Reported measurements

- GaAs (film, EL2, double donor, thermal activation energy, for As antisite): defect level below the conduction band (measured) 0.8 eV
- C (diamond, donor, substitutional, approximate, for P): defect level below the conduction band (measured) 0.6 eV
- PbS (donor, approximate, for S vacancy): defect level below the conduction band (measured) 0.01 eV
- Si (acceptor, charge transition -/0, for divacancy): defect level below the conduction band (measured) 0.39 eV
- CuGaSe2 (deep donor, I on Se site, for I): defect level below the conduction band (measured) 0.38 eV
- Si (1 MeV electron irradiated, for divacancy): defect level below the conduction band (measured) 0.41 eV
- InP (film, electron trap, MBE-grown undoped n-type, tentative assignment, for P vacancy-Fe, Mn complex): defect level below the conduction band (measured) 0.43 eV
- Si (double donor, ionized pair (+/2+), for sulfur pair): defect level below the conduction band (measured) 0.38 eV
- Si (diamond, acceptor, C_i(-/0), for interstitial C): defect level below the conduction band (measured) 0.1 eV
- Ge (acceptor, for Ag): defect level below the conduction band (measured) 0.09 eV
- Si (for N): defect level below the conduction band (measured) 0.19 eV
- GaAs (Cr2+ to Cr3+ + electron in conduction band, optical threshold, semi-insulating, for Cr, 400 K): defect level below the conduction band (measured) 0.63 eV